Laboratory data

[experimental] CdSe: melting point = 1240 °C
[experimental] Cr2B: melting point = 1830 °C
[experimental] CeO2 (approximate value): melting point = 2480 °C
[experimental] Ca2Nb2O7 (congruent): melting point = 1575 °C
[experimental] CaV8O21: melting point = 645 °C
[experimental] AlCo (Pm-3m, CsCl type): melting point = 1645 °C
[experimental] PtF6: melting point = 61 °C
[experimental] CaF2: melting point = 1432 °C